{"formula": "MgO (for Mg)", "source": "measured", "activation energy of diffusion [kcal/mol]": 79}
{"formula": "Zr (P63/mmc, α, for D)", "source": "measured", "activation energy of diffusion [kcal/mol]": 11.4}
{"formula": "Fe0.9896Mn0.0104 (polycrystal, for Mn, 983 to 1573 K)", "source": "measured", "activation energy of diffusion [kcal/mol]": 59.6}
{"formula": "CaAl2Si3O10(H2O)3 (scolecite, self-diffusion of zeolitic water, mean of two runs, for H2O)", "source": "measured", "activation energy of diffusion [kcal/mol]": 7}
{"formula": "Sn (β, for Sn, along c)", "source": "measured", "activation energy of diffusion [kcal/mol]": 26}
{"formula": "Fe (Fm-3m, γ, for C, 1123 to 1373 K)", "source": "measured", "activation energy of diffusion [kcal/mol]": 37.46}
{"formula": "Al (for Ga, 679 to 925 K)", "source": "measured", "activation energy of diffusion [kcal/mol]": 29.24}
{"formula": "Ti0.85Fe0.15 (β, chemical interdiffusion, for Fe, 973 to 1323 K)", "source": "measured", "activation energy of diffusion [kcal/mol]": 51.2}
{"formula": "Zn0.996Cu0.004 (for Zn, in the basal plane)", "source": "measured", "activation energy of diffusion [kcal/mol]": 26}
{"formula": "Si (Fd-3m, diamond, for Si, 1498 to 1673 K)", "source": "measured", "activation energy of diffusion [kcal/mol]": 110}
{"formula": "Ni0.555Al0.445 (δ, for Co, 1323 to 1623 K)", "source": "measured", "activation energy of diffusion [kcal/mol]": 47.1}
{"formula": "Ti0.2U0.8 (γ, interdiffusion, for Ti, 1223 to 1348 K)", "source": "measured", "activation energy of diffusion [kcal/mol]": 33}